Task: give the experimental result for Fe (298 K).
Answer: magnetic anisotropy constant 0.048 MJ/m³

Task: give the experimental result for Mn5Ge3 (P63/mcm, hexagonal Mn5Si3 (D8_8) type, c-axis easy, 77 K).
Answer: magnetic anisotropy constant 0.42 MJ/m³

Task: give the experimental result for Y3Fe5O12 (garnet, cubic K1, 4.2 K).
Answer: magnetic anisotropy constant -0.00248 MJ/m³

Task: give the experimental result for YFe10.5V1.5N (I4/mmm, ThMn12 type, 298 K).
Answer: magnetic anisotropy constant 0.7 MJ/m³

Q: What magnetic anisotropy constant has been measured for Fe (473 K)?
A: 0.029 MJ/m³.

Q: What magnetic anisotropy constant has been measured for Co0.81Cr0.19 (P63/mmc, film, hcp, K1, sputtered, 110 nm thick, on Si, 298 K)?
A: 0.115 MJ/m³.

Task: give the experimental result for Co0.8Fe2.2O4 (Fd-3m, spinel).
Answer: magnetic anisotropy constant 0.29 MJ/m³

Task: give the experimental result for Bi0.2Ca2.8Fe3.35V1.4Sc0.25O12 (garnet, 293 K).
Answer: magnetic anisotropy constant -4.6e-05 MJ/m³

Task: give the experimental result for CrO2 (298 K).
Answer: magnetic anisotropy constant 0.022 MJ/m³

Task: give the experimental result for Ga0.628Fe2.365O4 (K1, 200 K).
Answer: magnetic anisotropy constant -0.00978 MJ/m³

Task: give the experimental result for Co0.7Zn0.3Fe2O4 (Fd-3m, spinel, 393 K).
Answer: magnetic anisotropy constant -0.0041 MJ/m³

Q: What magnetic anisotropy constant has been measured for Co (298 K)?
A: 0.41 MJ/m³.

Task: give the experimental result for Sm0.85Tm2.15Fe5O12 (Ia-3d, film, garnet, growth-induced uniaxial Ku, epitaxial film, 0.87 um thick).
Answer: magnetic anisotropy constant 0.0191 MJ/m³

Q: What magnetic anisotropy constant has been measured for PbFe12O19 (P63/mmc, magnetoplumbite (M-type), K1, uniaxial, easy axis c, 293 K)?
A: 0.22 MJ/m³.